Reported measurements

| composition | formation enthalpy [kJ/mol], experimental |
|---|---|
| Be3N2 (α, 298.15 K) | -588.3 |
| B2O3 (B2O3-I (hexagonal)) | -1273.6 |
| C (diamond, 298.15 K) | 1.85 |
| ZrO0.46 (298 K) | -268.37 |
| Sn (α (grey tin), cubic, 298 K) | -1.98 |
| Sb2S3 (298 K) | -159.8 |
| B2O3 (298 K) | -1260 |
| Eu2O3 (monoclinic) | -1657 |